{"formula": "Al2O3 (ceramic, 99.8% Al2O3, 0.2% MgO, 96% dense, 573 K)", "source": "measured", "Young's modulus [GPa]": 363}
{"formula": "Al2O3 (R-3c, sapphire)", "source": "measured", "Young's modulus [GPa]": 470}
{"formula": "Co (polycrystal, 99.6% purity, 1173 K)", "source": "measured", "Young's modulus [GPa]": 144.16}
{"formula": "Al (303 K)", "source": "measured", "Young's modulus [GPa]": 75.7}
{"formula": "Al2O3 (ceramic, fully dense)", "source": "measured", "Young's modulus [GPa]": 406}
{"formula": "NaCl", "source": "measured", "Young's modulus [GPa]": 40.1}
{"formula": "Mg", "source": "measured", "Young's modulus [GPa]": 44.6}
{"formula": "Al (polycrystal, sheet)", "source": "measured", "Young's modulus [GPa]": 70}